Values from experiment

In the laboratory, Zn (P63/mmc, A3, hcp) shows a density of 7.1 g/cm³.
In the laboratory, XeF6 (phase II, orthorhombic) shows a density of 3.7 g/cm³.
According to lab measurements, COF2 (solid at -190 C, 83 K) has a density of 1.4 g/cm³.
According to lab measurements, LiMnAs (P4/nmm, LiMnP type, measured density) has a density of 4 g/cm³.
In the laboratory, VC (Fm-3m, rock-salt) shows a density of 5.6 g/cm³.
In the laboratory, Co (P63/mmc, hcp, 298 K) shows a density of 8.9 g/cm³.
In the laboratory, Na2S4 shows a density of 2.1 g/cm³.
In the laboratory, Cu shows a density of 8.9 g/cm³.
According to lab measurements, LiCaGaN2 (monoclinic, calculated from X-ray cell, 173 K) has a density of 4 g/cm³.
According to lab measurements, CoAsS (cobaltite) has a density of 6.3 g/cm³.
In the laboratory, As2O3 (P21/c, claudetite) shows a density of 4.2 g/cm³.
According to lab measurements, Ti (fibre) has a density of 4.5 g/cm³.
According to lab measurements, RbZn4Ga5S12 (hexagonal, X-ray density) has a density of 3.8 g/cm³.
In the laboratory, CuAl6(PO4)4(OH)8(H2O)5 (turquoise) shows a density of 2.7 g/cm³.
In the laboratory, Pu (δ (fcc), phase stable at 310-452 C) shows a density of 16 g/cm³.
According to lab measurements, Ca2Fe(PO4)2(H2O)4 (P-1, anapaite) has a density of 2.8 g/cm³.
In the laboratory, Cd (P63/mmc, A3, 293 K) shows a density of 8.6 g/cm³.
According to lab measurements, LiN3 has a density of 1.8 g/cm³.
According to lab measurements, K2SnF6(H2O) has a density of 3.1 g/cm³.
According to lab measurements, LiNbO3 has a density of 4.6 g/cm³.
According to lab measurements, NH4N5 (solid, 150 K) has a density of 1.5 g/cm³.
In the laboratory, As (yellow arsenic) shows a density of 2 g/cm³.
According to lab measurements, Fe80P13C7 (amorphous) has a density of 7.5 g/cm³.
According to lab measurements, TaC0.99 (Fm-3m, B1) has a density of 14 g/cm³.
In the laboratory, MgTiO3 (geikielite) shows a density of 3.9 g/cm³.
According to lab measurements, La0.64Ce1.02Pr0.09Nd0.25(CO3)3(H2O)4 (P21212, calkinsite, natural mineral) has a density of 3.3 g/cm³.
In the laboratory, Zr3Al2 shows a density of 5.3 g/cm³.
In the laboratory, CaTiO3 (Pnma, perovskite, orthorhombic (Pcmn), 298 K) shows a density of 4 g/cm³.
In the laboratory, ZrSiO4 (zircon (metamict), metamict, radiation-damaged, 298 K) shows a density of 4.5 g/cm³.
In the laboratory, GdB4 shows a density of 6.4 g/cm³.
According to lab measurements, FePO4(H2O)2 (Pbca, strengite) has a density of 2.9 g/cm³.
According to lab measurements, Fe (298 K) has a density of 7.8 g/cm³.